PdBi | experimental | superconducting temperature 3.74 K
Tl2Ba1.4Sr0.6CaCu2O8 (zero resistance) | experimental | superconducting temperature 94 K
Y0.95Pr0.05Ba2Cu3O7 | experimental | superconducting temperature 90 K
Ho1.2Mo6Se8 (Chevrel phase, rhombohedral) | experimental | superconducting temperature 6.1 K
Sr0.6K0.4Fe2As2 (I4/mmm, polycrystal, ThCr2Si2 type, onset) | experimental | superconducting temperature 35 K
Sm0.95La0.05O0.85F0.15FeAs | experimental | superconducting temperature 57.3 K
PdSn | experimental | superconducting temperature 0.41 K
YBa2Cu3O7 (film, electron-beam evaporated polycrystalline film, zero resistance lower) | experimental | superconducting temperature 94 K
Y2C2I2 | experimental | superconducting temperature 10.04 K
Cd | experimental | superconducting temperature 0.515 K
Au2Bi (half of normal resistance lost) | experimental | superconducting temperature 1.7 K
PrRu4As12 (Im-3, filled skutterudite) | experimental | superconducting temperature 2.4 K